Values from experiment

UO2MoO4(H2O)4 (at 589 nm, umohoite, middle principal value) was studied experimentally, and its refractive index equals 1.8. MgF2 (film, at 200 nm, ion beam sputtered) was studied experimentally, and its refractive index equals 1.5. LiNbO3 (at 4000 nm) was studied experimentally, and its refractive index equals 2.1. Ca2SiO4 (P21/c, at 589 nm, β (larnite), natural, least principal value) was studied experimentally, and its refractive index equals 1.7. SiO2 (amorphous, at 589 nm, oxidized SiCl4 silica (type IV)) was studied experimentally, and its refractive index equals 1.5. As measured, CuSO4(H2O)5 (P-1, at 589 nm, chalcanthite, middle principal value) is found to have a refractive index of 1.5. As measured, RbCl (long-wavelength limit, n infinity) is found to have a refractive index of 1.5. Be3Ca4Zn2(PO4)6(H2O)9 (at 589 nm, least principal value) was studied experimentally, and its refractive index equals 1.6. As measured, Ca2Mg5Si8O22(OH)2 (at 589 nm, tremolite, natural gem material, Kenya, middle principal value) is found to have a refractive index of 1.6. As measured, Be (at 400 nm) is found to have a refractive index of 3. GaAs (near infrared) was studied experimentally, and its refractive index equals 3.5. As measured, TiO2 (film, mean over transparent range 0.4-9 um) is found to have a refractive index of 2.3.